LaNiPO has no band gap: it is a metal. What is the band gap of Mo₃P? It has none, as it is a metal. PRhTa is a metal, with no band gap. For Zn₃P₂, the band gap is 1.5 eV.